Reported measurements

composition & method & optical gap [eV] \\
\hline
Cu2O (film, cubic, electrodeposited film, from absorption onset near 600 nm, UV-visible absorption) & experiment & 2.08 \\